Values from experiment

- C (Fd-3m, diamond, 300 K): smallest direct gap (measured) 7.4 eV
- AlAs (300 K): smallest direct gap (measured) 3.14 eV
- SbSI (E parallel to c, absorption edge, along c): smallest direct gap (measured) 1.95 eV
- InS (β, orthorhombic): smallest direct gap (measured) 2.58 eV